| Crystal | Eg (eV) |
|---|---|
| Tl₃TaS₄ | 2.6 |
| Tl₂SnSe₃ | 1.3 |